Values from experiment

As measured, BeS (F-43m, powder, sphalerite) is found to have a unit cell of a = 4.86 Å.
Sc2O3 (Ia-3, bixbyite) was studied experimentally, and its unit cell equals a = 9.845 Å.
As measured, PaC (Fm-3m, NaCl type) is found to have a unit cell of a = 5.061 Å.
As measured, NaTiSi2O6 (pyroxene) is found to have a unit cell of a = 9.711 Å, b = 8.896 Å, c = 5.309 Å.
EuF2 (Fm-3m, fluorite type (C1)) was studied experimentally, and its unit cell equals a = 5.808 Å.
SrWO4 (I41/a, scheelite) was studied experimentally, and its unit cell equals a = 5.4 Å, c = 11.9 Å.
As measured, LiNiO2 (R-3m, powder, α-NaFeO2 type, 2.0% Ni in Li layer) is found to have a unit cell of a = 2.877 Å, c = 14.199 Å.
SnO (P4/nmm, black, litharge type) was studied experimentally, and its unit cell equals a = 3.803 Å, c = 4.838 Å.
As measured, CeTiO3 (tetragonal perovskite, 298 K) is found to have a unit cell of a = 5.59 Å, c = 7.868 Å.
Li2Eu5O8 (α, B2/m setting, unique axis c) was studied experimentally, and its unit cell equals a = 13.378 Å, b = 9.666 Å, c = 3.539 Å.
As measured, Dy6NiSi2S14 (hexagonal) is found to have a unit cell of a = 9.77 Å, c = 5.695 Å.
As measured, (OH)2Ca2Mg5(Si4O11)2 (tremolite) is found to have a unit cell of a = 9.78 Å, c = 5.26 Å.
CaMnFe2Fe2(PO4)4(OH)2(H2O)8 (jahnsite-(CaMnFe)) was studied experimentally, and its unit cell equals a = 15.01 Å, b = 7.15 Å, c = 9.87 Å.
Ba2SnS4 (α, monoclinic) was studied experimentally, and its unit cell equals a = 8.481 Å, b = 8.526 Å, c = 12.28 Å.
Bi2Se3 (Sb2Te3 type) was studied experimentally, and its unit cell equals a = 4.14 Å, c = 28.6 Å.
As measured, TlBa2Ca3Cu4O11 (P4/mmm) is found to have a unit cell of a = 3.847 Å.
As measured, NpF4 (monoclinic) is found to have a unit cell of a = 12.69 Å, b = 10.64 Å, c = 8.33 Å.
As measured, SrFFeAs (P4/nmm, tetragonal) is found to have a unit cell of a = 3.993 Å, c = 8.955 Å.
As measured, SrAl3(PO4)(PO3OH)(OH)6 (goyazite) is found to have a unit cell of a = 7.024 Å.
RhTe2 (Pa-3, pyrite type, low-temperature modification) was studied experimentally, and its unit cell equals a = 6.441 Å.
As measured, PbSe (cubic) is found to have a unit cell of a = 6.117 Å.
As measured, Ca2GdFe3O8 (orthorhombic vacancy-ordered perovskite) is found to have a unit cell of a = 5.42 Å, b = 11.288 Å, c = 5.5 Å.
As measured, Pb3MgNb2O9 (perovskite, pseudocubic cell, bulk) is found to have a unit cell of a = 4.04 Å.
La0.9Sr0.1Ga0.8Ni0.2O3 (ceramic, hexagonal distorted perovskite, LaNiO3 type) was studied experimentally, and its unit cell equals a = 5.507 Å.